In (surface tension of solid, 420 K) by measurement -> mean surface energy 0.674 J/m²
Pt (in air, 1946 K) by measurement -> mean surface energy 1.8 J/m²
Ca(OH)2 (total surface energy, 296 K) by measurement -> mean surface energy 1.18 J/m²
Ag (in helium, 1182 K) by measurement -> mean surface energy 1.14 J/m²
Ag (solid-vapor) by measurement -> mean surface energy 1.13 J/m²
Ag (extrapolated to the melting point, 1234 K) by measurement -> mean surface energy 1.12 J/m²
Cu (1300 K) by measurement -> mean surface energy 1.68 J/m²
Mo (in argon, 2773 K) by measurement -> mean surface energy 1.92 J/m²